| compound | activation energy of diffusion [kcal/mol], measured |
|---|---|
| Pd0.4Ag0.6 (foil not annealed, for H) | 8.8 |
| GeO2 (amorphous, vitreous, approximate value, for He) | 7 |
| U0.11Zr0.89 (polycrystal, for Zr, 1173 to 1338 K) | 49.1 |
| Pd0.92Y0.08 (for H) | 7.31 |
| Ag (for Fe, 991 to 1201 K) | 49.04 |
| Ti (for Ti) | 48.8 |
| KAl3Si3O10(OH)2 (muscovite, slab diffusion geometry, for Ar) | 40 |
| Nb (Im-3m, bcc, for Nb) | 95 |
| Si (for O, 773 to 1573 K) | 58.7 |
| Pb0.9Bi0.1 (for Pb) | 28 |
| Fe (γ, 1.0 at% C, for C, 1023 to 1573 K) | 36 |
| W (Im-3m, bcc, high-temperature term of two-exponential fit, for W) | 158 |
| U0.59Zr0.41 (polycrystal, for U, 1173 to 1338 K) | 58.6 |
| Ti (polycrystal, β, first of two Arrhenius terms, for Mo, 1173 to 1873 K) | 43 |
| Nb (for Fe) | 77.7 |
| InAs (F-43m, zinc blende, for Se, 873 to 1173 K) | 50.7 |